Measured properties

In the laboratory, LiTaO3 (trigonal, r13, congruent) shows a Pockels coefficient of 7 pm/V.

In the laboratory, ZnSe (at 10600 nm, r41, unclamped) shows a Pockels coefficient of 2.2 pm/V.

According to lab measurements, KH2PO4 (at 546 nm, paraelectric, r41, unclamped, 298 K) has a Pockels coefficient of 8.77 pm/V.

In the laboratory, Ba0.25Sr0.75Nb2O6 (r33, absolute value, 298 K) shows a Pockels coefficient of 1340 pm/V.

In the laboratory, LiIO3 (r51, clamped) shows a Pockels coefficient of 3.3 pm/V.

In the laboratory, ZnTe (at 616 nm, r41) shows a Pockels coefficient of 4.27 pm/V.

In the laboratory, KNbO3 (perovskite, orthorhombic mm2, r51) shows a Pockels coefficient of 105 pm/V.

According to lab measurements, GaAs (at 1500 nm, r41, unclamped, 298 K) has a Pockels coefficient of -1.36 pm/V.

According to lab measurements, KNbO3 (at 632.8 nm, r131 (r51), clamped) has a Pockels coefficient of 27.8 pm/V.

According to lab measurements, SrS2O6(H2O)4 (at 546 nm, trigonal 32, r11, unclamped) has a Pockels coefficient of 0.1 pm/V.

In the laboratory, Bi12SiO20 (effective coefficient) shows a Pockels coefficient of 5 pm/V.

In the laboratory, LiNbO3 (at 633 nm, trigonal 3m, r22, unclamped (low frequency)) shows a Pockels coefficient of 7 pm/V.

In the laboratory, Sr0.6Ba0.4Nb2O6 (r33) shows a Pockels coefficient of 224 pm/V.

According to lab measurements, LiTaO3 (at 1200 nm, r33) has a Pockels coefficient of 26.7 pm/V.

According to lab measurements, SiO2 (quartz, r11) has a Pockels coefficient of 0.29 pm/V.

According to lab measurements, RbH2PO4 (at 633 nm, r41) has a Pockels coefficient of 7.7 pm/V.